Laboratory data

Eu2O2S (hexagonal) was studied experimentally, and its unit cell equals a = 3.87 Å, c = 6.68 Å.
(NH4)4P4O12 (orthorhombic) was studied experimentally, and its unit cell equals a = 10.42 Å, b = 10.82 Å.
SiO2 (stishovite, 298 K) was studied experimentally, and its unit cell equals a = 4.18 Å, c = 2.66 Å.
WS2 (P63/mmc, C7) was studied experimentally, and its unit cell equals a = 3.15 Å, c = 12.3 Å.
CeSI (orthorhombic) was studied experimentally, and its unit cell equals a = 7.33 Å, b = 14.35 Å, c = 7.05 Å.
Nd1.32Pb1.68Ge1.67Se7 (hexagonal) was studied experimentally, and its unit cell equals a = 10.49 Å, c = 6.64 Å.
CaAl2Si4O12(H2O)6 (chabasite) was studied experimentally, and its unit cell equals c = 15.06 Å.
As measured, Er5Si3 (P63/mcm, Mn5Si3 type) is found to have a unit cell of a = 8.29 Å, c = 6.21 Å.
As measured, La0.64Ca0.04TiO3 (powder, orthorhombic perovskite, 298 K) is found to have a unit cell of a = 7.75 Å, b = 7.72 Å, c = 7.78 Å.
Fe(PO3)3 (E form, hexagonal) was studied experimentally, and its unit cell equals a = 11.11 Å, c = 9.54 Å.
As measured, Cu(UO2)2(SO4)2(OH)2(H2O)8 (johannite) is found to have a unit cell of a = 8.9 Å, b = 9.5 Å, c = 6.81 Å.
Cd4GeSe6 (monoclinic) was studied experimentally, and its unit cell equals a = 12.81 Å.